AuTl₂ is a metal, with no gap. The gap of AuSn₂ is 0 eV, as it is metallic. What is the gap of AuIn? It has none, as it is a metal. PdAuScAl is a metal (E_g = 0 eV). ScAlAu₂ is a metal (E_g = 0 eV). UAu₂In is metallic, so its gap is 0 eV.